Reported measurements

formula, source, birefringence
"Tl2Fe(SeO4)2(H2O)6 (at 589 nm, monoclinic Tutton's salt)", measured, 0.0237
"ZrSiO4 (I41/amd, zircon, high-type (non-metamict) gem zircon)", measured, 0.059
Al4Ta3O13(OH) (simpsonite), measured, 0.058
"Fe3(PO4)2(H2O)8 (at 589 nm, vivianite)", measured, 0.054